Laboratory data

By experiment, one obtains for SbI3 a density of 4.921 g/cm³. By experiment, one obtains for Fe3Al4(PO4)4(OH)6(H2O)2 (gormanite, calculated from X-ray cell) a density of 3.12 g/cm³. By experiment, one obtains for SrEr2S4 (Pnma, CaFe2O4 type) a density of 5.47 g/cm³. Measurements on ZnFe2(AsO4)2(OH)2(H2O)4 (P21/c, ojuelaite) yield a density of 3.39 g/cm³. Measurements on Ca5(PO4)3F (P63/m, apatite, Nd-doped) yield a density of 3.2 g/cm³. By experiment, one obtains for GaTlSiS4 (orthorhombic) a density of 4.25 g/cm³. By experiment, one obtains for KClO3 (from specific gravity, 293 K) a density of 2.3 g/cm³. Measurements on Al(OH)3 (gibbsite) yield a density of 2.3 g/cm³. Measurements on Ni9Sn2S2 (tetragonal, 173 K) yield a density of 7.992 g/cm³. By experiment, one obtains for SiO2 (quartz (amethyst), specific gravity of mineral) a density of 2.65 g/cm³. Measurements on Mg(BF4)2(H2O)6 (hexagonal) yield a density of 1.849 g/cm³. By experiment, one obtains for Cs2CdSn3Se8 (orthorhombic, calculated from X-ray cell) a density of 4.845 g/cm³.